As measured, FeOOH (alpha, relative to metallic Fe, for Fe, 300 K) is found to have an isomer shift of 0.38 mm/s.
As measured, SrFeO2.8 (relative to nitroprusside; Fe(IV) line in mixed oxalate decomposition product heated at 1000 C, for Fe, 298 K) is found to have an isomer shift of 0.23 mm/s.
Sb2O5 (relative to InSb, for Sb, 77 K) was studied experimentally, and its isomer shift equals 9.9 mm/s.
RbSbF6 (relative to CaSnO3 source, for Sb, 4.2 K) was studied experimentally, and its isomer shift equals 2.58 mm/s.
As measured, FeS2 (Pnnm, marcasite, relative to metallic iron, for Fe, 298 K) is found to have an isomer shift of 0.26 mm/s.
Cu0.635Zn0.333Sn0.032 (β1 (B2-type superstructure), against metallic tin; quenched, then aged 1 min at 200 C, for Sn) was studied experimentally, and its isomer shift equals -0.79 mm/s.
As measured, OsO4 (36.2 keV line of 189Os, relative to 189Ir metal source, for Os) is found to have an isomer shift of -3.64 mm/s.
As measured, AlFeF5(H2O)7 (relative to metallic Fe, for Fe, 195 K) is found to have an isomer shift of 1.3 mm/s.
As measured, Ru(NH3)4(HSO3)2 (relative to Ru metal, for Ru, 4.2 K) is found to have an isomer shift of -0.66 mm/s.
As measured, Cu (dilute 57Co(57Fe) impurity in host, relative to sodium nitroprusside, for Fe, 298 K) is found to have an isomer shift of 0.483 mm/s.
As measured, Fe2(SO4)3 (powder, rhombohedral, against metallic iron, for Fe, 298 K) is found to have an isomer shift of 0.49 mm/s.
TeBr4 (against 125I/Cu, for Te) was studied experimentally, and its isomer shift equals 1.4 mm/s.
As measured, Sb2O4 (α, Sb(V) site, relative to 121Sb in SnO2, for Sb, 80 K) is found to have an isomer shift of 0.61 mm/s.
Ni (dilute 181Ta impurity in host metal (181W source), relative to Ta metal absorber; extrapolated to room temperature from above the Curie temperature, for Ta, 298 K) was studied experimentally, and its isomer shift equals -39.5 mm/s.
As measured, K4Fe(CN)6 (relative to metallic iron, for Fe, 143 K) is found to have an isomer shift of 0.04 mm/s.
EuFeO3 (against Eu2O3, for Eu, 298 K) was studied experimentally, and its isomer shift equals -0.32 mm/s.
As measured, SbCl5 (relative to 121Sb in SnO2, for Sb, 77 K) is found to have an isomer shift of -3.12 mm/s.
Cu8.9Ag2Fe1.1Sb4S12.8 (tetrahedrite, centre shift vs Fe, three-coordinated Fe3+, for Fe, 298 K) was studied experimentally, and its isomer shift equals 0.37 mm/s.
As measured, EuAl3 (153Eu 83-keV transition, relative to Eu2O3, for Eu, 4.2 K) is found to have an isomer shift of 0.38 mm/s.
As measured, AuCd (relative to Au in Pt (197Au, 77 keV), for Au) is found to have an isomer shift of 0.77 mm/s.
Fe2.49Mg0.27O4 (powder, maghemite, relative to alpha-Fe, octahedral B site, for Fe, 20 K) was studied experimentally, and its isomer shift equals 0.459 mm/s.
As measured, Ba9Fe16S32 (relative to Fe metal, for Fe, 300 K) is found to have an isomer shift of 0.2 mm/s.
As measured, SbCl5 (centre shift relative to SnO2 or CaSnO3 source, source and absorber both at 80 K, for Sb, 80 K) is found to have an isomer shift of -3.12 mm/s.
As measured, Fe0.947Cr0.053H0.90 (9R-type metal lattice, against alpha-Fe0.947Cr0.053, both h and c sites, for Fe, 4.2 K) is found to have an isomer shift of 0.49 mm/s.